Reported measurements

According to lab measurements, Al2O3 (ceramic, 96% alumina substrate ceramic) has a static permittivity of 9.4.

In the laboratory, TiO2 (P42/mnm, rutile, in the basal plane) shows a static permittivity of 86.

According to lab measurements, AlN (RF substrate value) has a static permittivity of 8.8.

In the laboratory, KMg3AlSi3O10(OH)2 (phlogopite, at 1 MHz, approximate, natural mica) shows a static permittivity of 6.

In the laboratory, InP (from infrared data, 298 K) shows a static permittivity of 13.

In the laboratory, La4NdCrTi3O15 (ceramic, at microwave frequencies) shows a static permittivity of 36.

According to lab measurements, CaSO4 (anhydrite, logging-tool table value, heading misprinted as farads/m) has a static permittivity of 6.3.

According to lab measurements, S (rhombic, at 1 kHz, along b, 298 K) has a static permittivity of 4.